Experimental results

According to lab measurements, TbSb (Fm-3m, NaCl type) has a unit cell of a = 6.178 Å.
According to lab measurements, BeAl2O4 (chrysoberyl, olivine type) has a unit cell of a = 5.476 Å, b = 9.404 Å, c = 4.427 Å.
According to lab measurements, PbI2 (polytype (11)) has a unit cell of a = 4.54 Å.
In the laboratory, Ca2(SiO3)(OH)2 (hillebrandite) shows a unit cell of a = 3.639 Å, b = 16.311 Å, c = 11.829 Å.
According to lab measurements, LaErPbSi2S8 (trigonal) has a unit cell of a = 8.936 Å, c = 26.395 Å.
In the laboratory, LaRu2 (powder, 293 K) shows a unit cell of a = 7.704 Å.
In the laboratory, Ba(Ni0.5W0.5)O3 (perovskite, (NH4)3FeF6 type) shows a unit cell of a = 8.066 Å.
In the laboratory, Na0.75La0.25Nb0.5Ti0.5O3 (powder, orthorhombic perovskite (synthetic isolueshite)) shows a unit cell of a = 7.784 Å, b = 7.803 Å, c = 7.783 Å.
In the laboratory, Na3PbB(PO3OH)4 (tetragonal) shows a unit cell of a = 6.918 Å, c = 27.309 Å.
In the laboratory, Tl2AgBi(NO2)6 (J2_1 or related) shows a unit cell of a = 11.08 Å.
According to lab measurements, Ag2HgSnS4 (wurtzite-stannite) has a unit cell of c = 6.718 Å.
According to lab measurements, Ni2Ga3 (β', trigonal or hexagonal) has a unit cell of a = 4.054 Å, c = 4.882 Å.
In the laboratory, PbF2 (Fm-3m, β, fluorite type) shows a unit cell of a = 5.927 Å.
In the laboratory, Bi2Se3 (R-3m, tetradymite type, hexagonal axes) shows a unit cell of a = 4.138 Å, c = 28.64 Å.
In the laboratory, Ag7BF4O8 (cubic) shows a unit cell of a = 9.942 Å.
In the laboratory, Yb3Os4Ge13 (Pm-3n, Pr3Rh4Sn13 type) shows a unit cell of a = 8.938 Å.